Reported measurements

Measurements on SiO2 (amorphous, film, nominal value for optical coatings) yield a refractive index of 1.5.